Laboratory data

## Ge20Sn10Se64Sb6 (amorphous, film, Tauc plot)
Experimental results
optical gap: 1.49 eV

## HgGa2Se4
Experimental results
optical gap: 1.95 eV

## La0.6Al0.4FeO3 (powder, direct-gap extrapolation, UV-visible absorption)
Experimental results
optical gap: 2.17 eV

## ZnO (film, hexagonal, chemical bath deposited, optical transmission)
Experimental results
optical gap: 3.4 eV

## Si0.007Ge0.993 (amorphous, film, hydrogenated (a-Ge:H with trace Si), Tauc gap, high microvoid density likely, Tauc plot)
Experimental results
optical gap: 1.21 eV

## SrBi4O7 (powder, Tauc plot with exponent 1/2 (indirect), diffuse reflectance Kubelka-Munk)
Experimental results
optical gap: 2.5 eV

## Bi6As40S54 (amorphous, film, Tauc plot)
Experimental results
optical gap: 2.15 eV

## ZnO (film, Al-doped, sputtered 15 min, Tauc plot)
Experimental results
optical gap: 3.26 eV

## TeI (α, optical)
Experimental results
optical gap: 1.32 eV

## TiO2 (powder, anatase, unmodified parent photocatalyst powder)
Experimental results
optical gap: 3.22 eV

## Cr2O3 (film, deposited on unheated substrate)
Experimental results
optical gap: 2.67 eV

## TiO2 (amorphous, indirect transitions)
Experimental results
optical gap: 3.0 eV

## CdTe (approximate optical threshold, optical absorption, 298 K)
Experimental results
optical gap: 1.4 eV

## Al2O3 (amorphous, film, anodic oxide film, approximate value)
Experimental results
optical gap: 6.3 eV

## KH3(SeO3)2 (optical absorption edge, 293 K)
Experimental results
optical gap: 4.88 eV

## GaSb (edge taken at absorption coefficient 10 cm-1, optical absorption edge, 300 K)
Experimental results
optical gap: 0.67 eV

## ZnO (P63mc, film, wurtzite, direct, undoped, Tauc plot)
Experimental results
optical gap: 3.26 eV

## Cd0.2Hg0.8Te (film, approximate absorption edge, infrared transmission)
Experimental results
optical gap: 0.16 eV

## BaMoO4 (I41/a, powder, scheelite, solid-state synthesis at 900 C, crystallite size 154 nm, UV-Vis absorption)
Experimental results
optical gap: 4.3 eV

## ZnO (P63mc, film, wurtzite, annealed nanorod film on Pt-coated glass, 3 M NH4OH bath, UV-Vis reflectance Tauc plot)
Experimental results
optical gap: 3.21 eV

## ZnO (film, Al-doped, spin-coated, 3 layers, rapid thermal annealed, optical absorbance edge)
Experimental results
optical gap: 3.19 eV

## B5C (film, PECVD film, undoped, contains some hydrogen)
Experimental results
optical gap: 0.9 eV

## TiO2 (film, mixed anatase-rutile film, direct-transition plot, pulsed laser deposited at 700 C, UV-vis Tauc plot)
Experimental results
optical gap: 3.12 eV

## CuSbS2 (orthorhombic)
Experimental results
optical gap: 1.38 eV